Experimental results

Q: What Schottky barrier for electrons has been measured for Si (n-type, low doping, with Pd2Si)?
A: 0.75 eV.

Task: give the experimental result for GaN (ion sputtered and annealed surface, with Mg).
Answer: Schottky barrier for electrons 0.77 eV

Q: What Schottky barrier for electrons has been measured for Al0.15Ga0.85N (n-type, with Ni)?
A: 1.26 eV.

Task: give the experimental result for InP ((110) face, n-type, vacuum-cleaved surface, with Au, 300 K).
Answer: Schottky barrier for electrons 0.43 eV

Task: give the experimental result for SiO2 (amorphous, film, SiO2 electron affinity taken as 0.9 eV, with Au).
Answer: Schottky barrier for electrons 4.1 eV

Q: What Schottky barrier for electrons has been measured for Si ((100) face, n-type Si, polycrystalline silicide, with HfSi)?
A: 0.53 eV.

Task: give the experimental result for GaAs (approximate, contact annealed at 250 C, interdiffused, with Al).
Answer: Schottky barrier for electrons 0.9 eV

Task: give the experimental result for SiC (P63mc, film, (0001) face, 4H, n-type, as deposited, with Au).
Answer: Schottky barrier for electrons 1.8 eV